## Mn3O4 (298 K)
Measured results
heat capacity: 140 J/(mol K)

## BN (298 K)
Measured results
heat capacity: 21 J/(mol K)

## GaAs (F-43m, zincblende, 300 K)
Measured results
heat capacity: 47 J/(mol K)

## Sn (tetragonal, 298 K)
Measured results
heat capacity: 27 J/(mol K)